Li | experimental | cohesive energy 1.6 eV per atom
Ti7O13 (triclinic, 0 K) | experimental | cohesive energy 6.6 eV per atom
Sc (hexagonal) | experimental | cohesive energy 3.9 eV per atom
I (sublimation enthalpy to monatomic gas at 298 K, 298 K) | experimental | cohesive energy 1.1 eV per atom
Mg (sublimation energy) | experimental | cohesive energy 1.5 eV per atom
Mg (heat of sublimation extrapolated to 0 K, 0 K) | experimental | cohesive energy 1.5 eV per atom
Pd (0 K) | experimental | cohesive energy 3.9 eV per atom
In (I4/mmm, body-centered tetragonal, 0 K) | experimental | cohesive energy 2.6 eV per atom
HfC (Fm-3m, NaCl type) | experimental | cohesive energy 8.5 eV per atom
Y (hexagonal) | experimental | cohesive energy 4.4 eV per atom
I (heat of atomization from standard state, 298 K) | experimental | cohesive energy 1.1 eV per atom
ZnO (P63mc, wurtzite) | experimental | cohesive energy 3.8 eV per atom
NbC (Fm-3m, NaCl-type) | experimental | cohesive energy 8.1 eV per atom
NaCl (from measured lattice energy, ionisation energy and electron affinity) | experimental | cohesive energy 3.2 eV per atom
HfF4 | experimental | cohesive energy 6 eV per atom
Co (sublimation energy) | experimental | cohesive energy 4.4 eV per atom